Reported measurements

formula, source, piezoelectric coefficient d14 [pC/N]
ZnTe, experimental, 0.9
KH2PO4 (measured with d36 = +21), experimental, 1.3
"ZnS (F-43m, sphalerite)", experimental, 3.18
KH2PO4 (tetragonal -42m), experimental, 1.3
"Bi12TiO20 (I23, sillenite)", experimental, 48
"NaClO3 (cubic, 298 K)", experimental, 1.73
"CuCl (F-43m, zincblende)", experimental, 27.2
KH2AsO4 (353 K), experimental, 15